Laboratory data

Experiment gives HIO3 (α) a unit cell of a = 5.89 Å, b = 7.73 Å, c = 5.54 Å. Experiments find that PuIn3 (Pm-3m, partially ordered AuCu3 type) has a unit cell of a = 4.61 Å. Experiments find that Ca2P6O17 (P21/c setting) has a unit cell of a = 5.75 Å, b = 18.27 Å, c = 7.62 Å. Experiment gives Tl3Rh(NO2)6 (J2_1 or related) a unit cell of a = 10.93 Å. Experiments find that SrF2 (cubic, 300 K) has a unit cell of a = 5.8 Å. Experiment gives In2O3 (cubic, 300 K) a unit cell of a = 10.1 Å. Experiment gives Ag3Ga (γ, phase stable below about 440 C) a unit cell of a = 7.8 Å. Experiment gives K8Si46 (Pm-3n) a unit cell of a = 10.3 Å. Experiment gives HfS2 (P-3m1, CdI2 type) a unit cell of c = 5.85 Å. Experiment gives GaBi0.026As0.974 (film) a unit cell of a = 5.67 Å. Experiments find that NH4CrF4 (TlAlF4-related) has a unit cell of a = 7.43 Å, c = 6.5 Å. Experiment gives CaMn2Al10 (CaCr2Al10 type, tetragonal) a unit cell of a = 12.85 Å, c = 5.13 Å. Experiments find that Ca3Mn1.5Al0.5(SiO4)2(OH)4 (I41/acd, henritermierite) has a unit cell of a = 12.39 Å, c = 11.91 Å. Experiment gives ThIrGa (P-62m, Fe2P type, along c) a unit cell of c = 4.07 Å. Experiments find that V4O9 (orthorhombic, Pmna, Z=4, 298 K) has a unit cell of a = 17.93 Å, b = 3.63 Å, c = 9.4 Å. Experiments find that SrFe12O19 (powder, M-type hexaferrite, sol-gel combustion powder, crystallite size about 98 nm) has a unit cell of a = 5.92 Å. Experiment gives GeS2 (GeS2(h), monoclinic) a unit cell of a = 6.72 Å. Experiments find that Cu3PSe4 (enargite type) has a unit cell of a = 7.69 Å. Experiment gives TiSi (B27) a unit cell of a = 6.55 Å, b = 3.63 Å, c = 4.98 Å. Experiments find that NdP5O14 (monoclinic I) has a unit cell of a = 8.79 Å, b = 9.01 Å, c = 13 Å. Experiments find that Ag1.55Cu0.45S (form II (cubic, Z=2), 389 K) has a unit cell of a = 4.83 Å. Experiment gives GeSn2Se2Te2 (cubic) a unit cell of a = 6.06 Å. Experiment gives Mn3O4 (I41/amd, hausmannite (α, tetragonal distorted spinel), 298 K) a unit cell of a = 5.75 Å. Experiment gives K2Ca5(SO4)6(H2O) (goergeyite) a unit cell of c = 18.2 Å. Experiment gives YB28.5C4 (R-3m, 15R) a unit cell of a = 5.65 Å, c = 56.89 Å. Experiments find that NaClO4 (HO5 type (cubic), 618 K) has a unit cell of a = 7.16 Å. Experiment gives Au3Cd (powder, α1, faulted L1_2-type) a unit cell of a = 4.12 Å, c = 4.13 Å. Experiment gives AgIO4 (I41/a, scheelite type) a unit cell of a = 5.38 Å, c = 12.04 Å. Experiment gives Sr2FeMoO6 (I4/m, ceramic, tetragonal double perovskite, slightly oxygen-deficient, 88% Fe/Mo ordering, 298 K) a unit cell of a = 5.56 Å, c = 7.89 Å. Experiments find that NdEr3S6 (monoclinic, unique axis c (gamma angle given)) has a unit cell of a = 10.9 Å, b = 11.21 Å, c = 3.95 Å. Experiments find that Co(NH3)6(SeO4)Br (Fm-3m, K2PtCl6 type) has a unit cell of a = 10.63 Å. Experiment gives Cu2Pb7(SO4)4(SiO4)2(OH)2 (wherryite) a unit cell of b = 5.79 Å.